As measured, FeO is found to have a melting point of 1644 K.

FeCl2 (R-3m, CdCl2 type) was studied experimentally, and its melting point equals 950 K.

As measured, HgIn2Te4 (I-4, melting point or solidus) is found to have a melting point of 980 K.

As measured, PbWO4 (I41/a, scheelite) is found to have a melting point of 1401 K.

As measured, SiO2 (listed as liquidus temperature) is found to have a melting point of 1988 K.

AgGaS2 was studied experimentally, and its melting point equals 1269 K.

As measured, AlCl3 (under own vapour pressure, 1690 mm Hg) is found to have a melting point of 465.6 K.

P2O5 (layer form) was studied experimentally, and its melting point equals 820 K.

K2Cr2O7 (monoclinic) was studied experimentally, and its melting point equals 670.7 K.

Ca2ZnSi2O7 (tetragonal) was studied experimentally, and its melting point equals 1700 K.

As measured, SiO2 (crystalline silica, after solid-state transitions from low-quartz) is found to have a melting point of 1983 K.

FeS (hexagonal) was studied experimentally, and its melting point equals 1455 K.

As measured, Y3Al5O12 is found to have a melting point of 2200 K.

LiBH4 was studied experimentally, and its melting point equals 550 K.

As measured, HCl (solid) is found to have a melting point of 158.91 K.

RbCl (Fm-3m, NaCl structure) was studied experimentally, and its melting point equals 990 K.

CoSb3 (skutterudite) was studied experimentally, and its melting point equals 1123 K.

As measured, Sr (β cubic) is found to have a melting point of 1041 K.

As measured, Al2TiO5 (α, orthorhombic) is found to have a melting point of 2135 K.

As measured, La2O3 is found to have a melting point of 2539 K.

MgAl2O4 (Fd-3m, spinel, congruent) was studied experimentally, and its melting point equals 2381 K.

As measured, BaSi2O5 (congruent) is found to have a melting point of 1693 K.

KCdCl3 was studied experimentally, and its melting point equals 713 K.

As measured, Cu2GeTe3 is found to have a melting point of 800 K.